{"formula": "Fe0.662Co0.338 (35 wt% Co, 298 K)", "source": "measured", "saturation magnetisation [T]": 2.45}
{"formula": "Fe0.512Ni0.488 (50 wt% Ni, 298 K)", "source": "measured", "saturation magnetisation [T]": 1.55}
{"formula": "Fe2O3 (γ, 298 K)", "source": "measured", "saturation magnetisation [T]": 0.54}
{"formula": "Ni (Fm-3m, fcc, 0 K)", "source": "measured", "saturation magnetisation [T]": 0.6394}
{"formula": "Eu2Er1Ga0.7Fe4.3O12 (garnet, 298 K)", "source": "measured", "saturation magnetisation [T]": 0.0196}
{"formula": "Fe2O3 (R-3c, hematite, weak parasitic ferromagnetism of canted antiferromagnet, approximate, 298 K)", "source": "measured", "saturation magnetisation [T]": 0.00276}
{"formula": "Eu2ErFe4.3Ga0.7O12 (film, on gadolinium gallium garnet substrate)", "source": "measured", "saturation magnetisation [T]": 0.0173}
{"formula": "Fe (Im-3m, bcc, given as saturation flux density)", "source": "measured", "saturation magnetisation [T]": 2.2}
{"formula": "Sm2Fe17C", "source": "measured", "saturation magnetisation [T]": 1.42}
{"formula": "MnBi (hexagonal)", "source": "measured", "saturation magnetisation [T]": 0.72}
{"formula": "Fe (pure iron)", "source": "measured", "saturation magnetisation [T]": 2.11}
{"formula": "Gd (0 K)", "source": "measured", "saturation magnetisation [T]": 2.63}
{"formula": "Fe80B20 (amorphous, film, sputtered, spontaneous value extrapolated from high field)", "source": "measured", "saturation magnetisation [T]": 1.56}
{"formula": "Gd2Fe14C (powder, 300 K)", "source": "measured", "saturation magnetisation [T]": 0.73}
{"formula": "Ni0.6Mg0.4Fe2O4 (Fd-3m, ceramic, spinel, quenched from 1570 K, extrapolated to 0 K, 0 K)", "source": "measured", "saturation magnetisation [T]": 0.3116}
{"formula": "Tb (along [11-20], 0 K)", "source": "measured", "saturation magnetisation [T]": 3.39}
{"formula": "Y2.9La0.1Ga1.2Fe3.8O12 (Ia-3d, garnet)", "source": "measured", "saturation magnetisation [T]": 0.00679}
{"formula": "Y0.76Gd0.76Yb0.68Bi0.8Fe3.9Al1.1O12 (film, garnet, approximate value)", "source": "measured", "saturation magnetisation [T]": 0.0427}
{"formula": "Y1Gd1Tm1Fe4.2Ga0.8O12 (Ia-3d, film, garnet, LPE epitaxial film on {111} Gd3Ga5O12)", "source": "measured", "saturation magnetisation [T]": 0.0205}
{"formula": "Dy (0 K)", "source": "measured", "saturation magnetisation [T]": 3.77}
{"formula": "Fe0.717Al0.283", "source": "measured", "saturation magnetisation [T]": 0.8}
{"formula": "Fe0.01Zn0.99O (film, 375 nm thick, pulsed laser deposited, maximum reported)", "source": "measured", "saturation magnetisation [T]": 0.00251}
{"formula": "MgFe2O4", "source": "measured", "saturation magnetisation [T]": 0.19}
{"formula": "Ni0.4Zn0.6Fe2O4 (absolute saturation (extrapolated to 0 K), approximate)", "source": "measured", "saturation magnetisation [T]": 0.72}